Laboratory data

| formula | birefringence, experimental |
|---|---|
| LiNbO3 (at 589 nm, linobate) | 0.09 |
| NaClO4 | 0.012 |